[experimental] WC (grains in Co-bonded hard alloy, nitrided, 298 K): unit cell = a = 2.91 Å, c = 2.84 Å
[experimental] MoNi4 (ordered tetragonal): unit cell = a = 5.73 Å, c = 3.57 Å
[experimental] Ti2Mn0.83Ir3.17B3 (298 K): unit cell = b = 15 Å, c = 3.23 Å
[experimental] K2PtCl6 (cubic): unit cell = a = 9.76 Å
[experimental] SiC (β cubic): unit cell = a = 4.36 Å
[experimental] (UO2)(SeO3): unit cell = a = 5.41 Å, b = 9.28 Å, c = 4.25 Å
[experimental] Se (α, mP32, 298 K): unit cell = a = 9.05 Å, b = 9.08 Å
[experimental] EuH2: unit cell = a = 6.26 Å, b = 3.78 Å, c = 7.2 Å
[experimental] Ni (Fm-3m, fcc, 298 K): unit cell = a = 3.52 Å
[experimental] Pd17Se15 (Pm-3m, palladseite, natural mineral): unit cell = a = 10.63 Å
[experimental] Ti4N2.33 (R-3m, powder, ζ): unit cell = a = 2.98 Å, c = 28.96 Å
[experimental] Ca(UO2)2(Si5O12(OH)2)(H2O)4.5 (haiweeite): unit cell = a = 14.26 Å, b = 18 Å, c = 18.39 Å
[experimental] Ba0.94Dy0.06Ti0.94Sc0.06O3 (ceramic, pseudocubic): unit cell = a = 4.02 Å
[experimental] HgTi3 (Pm-3n, A15, gamma phase, 540-760 C): unit cell = a = 5.19 Å
[experimental] TiSe2: unit cell = a = 3.54 Å, c = 6.01 Å
[experimental] CuCrO2 (powder, mcconnellite, microwave fired): unit cell = a = 2.97 Å, c = 17.02 Å